{"formula": "NbC (293 to 1273 K)", "source": "experimental", "linear thermal expansion coefficient [10⁻⁶/K]": 7.1}
{"formula": "MoSi2 (ceramic, porosity 0-5%, 293 to 1255 K)", "source": "experimental", "linear thermal expansion coefficient [10⁻⁶/K]": 9.2}
{"formula": "CrO2 (in the basal plane, 298 to 563 K)", "source": "experimental", "linear thermal expansion coefficient [10⁻⁶/K]": 16.2}
{"formula": "Pb", "source": "experimental", "linear thermal expansion coefficient [10⁻⁶/K]": 29.4}
{"formula": "Ba0.5Sr0.5Co0.8Fe0.2O3 (perovskite, approximate, oxygen-deficient (3-delta))", "source": "experimental", "linear thermal expansion coefficient [10⁻⁶/K]": 20}
{"formula": "SnO2 (tetragonal, 298 to 1273 K)", "source": "experimental", "linear thermal expansion coefficient [10⁻⁶/K]": 4.19}
{"formula": "KMg3(Si3Al)O10F2 (fluor-phlogopite, mean, above 400 C, along c)", "source": "experimental", "linear thermal expansion coefficient [10⁻⁶/K]": 17}
{"formula": "Al2TiO5 (ceramic, grain size 15 um, microcracked)", "source": "experimental", "linear thermal expansion coefficient [10⁻⁶/K]": -1}
{"formula": "Mo (293 to 373 K)", "source": "experimental", "linear thermal expansion coefficient [10⁻⁶/K]": 4.98}
{"formula": "WC (along c)", "source": "experimental", "linear thermal expansion coefficient [10⁻⁶/K]": 4.2}
{"formula": "Fe3O4 (Fd-3m, magnetite, 313 K)", "source": "experimental", "linear thermal expansion coefficient [10⁻⁶/K]": 8.46}
{"formula": "ZrO2 (solidified from the melt, along perpendicular to long crystal axis)", "source": "experimental", "linear thermal expansion coefficient [10⁻⁶/K]": 7.3}
{"formula": "Gd3Ga5O12 (garnet, Nd-doped)", "source": "experimental", "linear thermal expansion coefficient [10⁻⁶/K]": 8}
{"formula": "SiC (4H)", "source": "experimental", "linear thermal expansion coefficient [10⁻⁶/K]": 4}
{"formula": "Ag (250 K)", "source": "experimental", "linear thermal expansion coefficient [10⁻⁶/K]": 18.6}
{"formula": "Pd (100 K)", "source": "experimental", "linear thermal expansion coefficient [10⁻⁶/K]": 8}
{"formula": "CaSO4(H2O)2 (gypsum, along principal axis 3, 313 K)", "source": "experimental", "linear thermal expansion coefficient [10⁻⁶/K]": 29}
{"formula": "UO2 (Fm-3m, fluorite, 298 to 773 K)", "source": "experimental", "linear thermal expansion coefficient [10⁻⁶/K]": 9.47}
{"formula": "Pb (100 K)", "source": "experimental", "linear thermal expansion coefficient [10⁻⁶/K]": 25.6}
{"formula": "Mn (I-43m, polycrystal, alpha, 273 to 573 K)", "source": "experimental", "linear thermal expansion coefficient [10⁻⁶/K]": 25.2}
{"formula": "Ca0.8Mg1.2Si2O6 (clinopyroxene, along a, 143 to 973 K)", "source": "experimental", "linear thermal expansion coefficient [10⁻⁶/K]": 8.5}
{"formula": "NbC (fcc)", "source": "experimental", "linear thermal expansion coefficient [10⁻⁶/K]": 6.6}
{"formula": "Be (293 to 373 K)", "source": "experimental", "linear thermal expansion coefficient [10⁻⁶/K]": 13}
{"formula": "Al2O3 (trigonal, along c)", "source": "experimental", "linear thermal expansion coefficient [10⁻⁶/K]": 6.58}